Laboratory data

By experiment, one obtains for HgS (at 1060 nm, in the basal plane, 293 K) a refractive index of 2.7.
By experiment, one obtains for Al2SiO5 (at 589 nm, kyanite, single value listed) a refractive index of 1.71.
By experiment, one obtains for FeWO4 (at 589 nm, ferberite, greatest principal value) a refractive index of 2.414.
Measurements on PbFe2(AsO4)2(OH)2 (Cccm, at 589 nm, carminite, least principal value) yield a refractive index of 2.07.
By experiment, one obtains for Hf (at 563.5 nm, along c) a refractive index of 3.53.
Measurements on InAs (at photon energy near the band gap) yield a refractive index of 3.5.
Measurements on Ge (Fd-3m, diamond) yield a refractive index of 3.994.
Measurements on CaSO4(H2O)2 (at 589 nm, monoclinic, greatest principal value, 298 K) yield a refractive index of 1.5304.
By experiment, one obtains for SiO2 (at 589 nm, pigment) a refractive index of 1.55.
Measurements on LiGaO2 (at 620 nm, orthorhombic, along c) yield a refractive index of 1.7589.
By experiment, one obtains for W (at 124 nm) a refractive index of 1.13.
Measurements on In (film, at 1600 nm, 295 K) yield a refractive index of 2.33.
Measurements on (CaSiO3)(CaCO3)(CaSO4)(H2O)15 (at 589 nm, thaumasite, relative to air, in the basal plane) yield a refractive index of 1.519.
Measurements on AgNO3 (at 589 nm, least principal value, 298 K) yield a refractive index of 1.729.
Measurements on SiO2 (amorphous, at 1470 nm, 744 K) yield a refractive index of 1.4503.
By experiment, one obtains for ThOF2 (film, at 632 nm) a refractive index of 1.5.
Measurements on K2Mg(SO4)2(H2O)6 (at 486.1 nm, picromerite, middle principal value) yield a refractive index of 1.4678.
By experiment, one obtains for LiNbO3 (at 589 nm, synthetic crystal, greatest principal value) a refractive index of 2.3.
Measurements on Ba0.05Sr0.95TiO3 (film, at 1515 nm, average over 1450-1580 nm, pulsed laser deposited on MgO, 298 K) yield a refractive index of 1.985.
Measurements on CaZnSiO3(OH)2 (Cc, at 589 nm, clinohedrite, least principal value) yield a refractive index of 1.662.
Measurements on C (diamond, average index) yield a refractive index of 2.42.
By experiment, one obtains for BaTiO3 (at 546 nm, tetragonal (4mm), in the basal plane) a refractive index of 2.437.
By experiment, one obtains for PbO (at 671 nm, litharge, tetragonal) a refractive index of 2.65.
Measurements on Al2SiO4F2 (at 589 nm, topaz, natural crystal, middle principal value) yield a refractive index of 1.616.
Measurements on Ca3Cr2(SiO4)3 (Ia-3d, at 589 nm, uvarovite, natural gem) yield a refractive index of 1.87.
Measurements on CoSO4(H2O)7 (at 589 nm, bieberite, single listed value) yield a refractive index of 1.483.
Measurements on CaSiO3 (at 589 nm, wollastonite-Tc, middle principal value) yield a refractive index of 1.63.
Measurements on ZrO2 (at 589 nm, monoclinic, greatest principal value) yield a refractive index of 2.243.
Measurements on CaSiO3(H2O) (at 589 nm, tobermorite, middle principal value) yield a refractive index of 1.571.
Measurements on HgGa2S4 (at 549.5 nm, in the basal plane, 298 K) yield a refractive index of 2.6592.
By experiment, one obtains for YVO4 (at 488 nm, in the basal plane) a refractive index of 2.0354.
By experiment, one obtains for GaP (at 620 nm) a refractive index of 3.3254.